composition, source, heat capacity [J/(mol K)]
"PbO (mean over 0-100 C, 273 to 373 K)", measured, 49.2
"Co (mean over the temperature range, 288 to 373 K)", measured, 25.4
GaAs (300 K), measured, 47
BeCl2 (298 K), measured, 65
"Cr (bcc, 293 K)", measured, 24
BeO, measured, 26.26
Fe, measured, 25.16
"PbO (yellow, 298 K)", measured, 46